Laboratory data

According to lab measurements, NaAlSi3O8 (ceramic, albite, at microwave frequency) has a static permittivity of 5.5.
According to lab measurements, (Pb0.85Nd0.10)(Ti0.99Mn0.01)O3 (ceramic, perovskite, poled ceramic, perpendicular to poling axis, constant stress, in the basal plane, 298 K) has a static permittivity of 313.
In the laboratory, Al2O3 (alumina) shows a static permittivity of 9.5.
In the laboratory, TiO2 (ceramic, 298 K) shows a static permittivity of 130.
According to lab measurements, HgS (α (cinnabar), in the basal plane) has a static permittivity of 18.2.
In the laboratory, Al2O3 (R-3c, α (sapphire), at 1 MHz, in the basal plane, 298 K) shows a static permittivity of 9.3.
In the laboratory, Al2O3 (ceramic, at 1 MHz, Lucalox dense alumina) shows a static permittivity of 9.9.
In the laboratory, LiNbO3 (along a, 298 K) shows a static permittivity of 84.